Values from experiment

## CoSb (hexagonal)
Measured results
unit cell: a = 3.91 Å

## Sr3Al3Si13O2N21 (orthorhombic)
Measured results
unit cell: a = 9.037 Å, b = 14.734 Å, c = 7.464 Å